In the laboratory, Al2O3 (α, 300 K) shows a band gap of 8.8 eV.
According to lab measurements, ZnS (Ag-activated phosphor host) has a band gap of 3.8 eV.
In the laboratory, In0.52Al0.48As (298 K) shows a band gap of 1.47 eV.
In the laboratory, HfO2 (film, MOCVD grown) shows a band gap of 5.8 eV.